By experiment, one obtains for ZnCO3 (at 589 nm, smithsonite, in the basal plane) a refractive index of 1.848. By experiment, one obtains for Rb2Ni(SO4)2(H2O)6 (at 589 nm, greatest principal value, 298 K) a refractive index of 1.5052. By experiment, one obtains for Te (at 10000 nm, same value given for 7-20 um, in the basal plane) a refractive index of 4.8. By experiment, one obtains for BeSeO4(H2O)4 (at 589 nm, orthorhombic, least principal value) a refractive index of 1.4667. Measurements on Gd2O3 (film) yield a refractive index of 1.95. Measurements on K2Na4Y2Si16O38(H2O)10 (P21/c, at 589 nm, monteregianite-(Y), least principal value) yield a refractive index of 1.51. Measurements on Ca2Zn(AsO4)2(H2O)2 (at 589 nm, greatest principal value) yield a refractive index of 1.72. By experiment, one obtains for Na(NH4)2Rh(NO2)6 a refractive index of 1.68. By experiment, one obtains for LiGaO2 (at 1600 nm, x and z indices not resolved, greatest principal value) a refractive index of 1.735. Measurements on Fe7Si8O22(OH)2 (C2/m, at 589 nm, grunerite, greatest principal value) yield a refractive index of 1.731. Measurements on Al2(PO4)(OH)3(H2O) (at 589 nm, senegalite, greatest principal value) yield a refractive index of 1.587. By experiment, one obtains for AlO(OH) (at 589 nm, diaspore, single listed index) a refractive index of 1.72.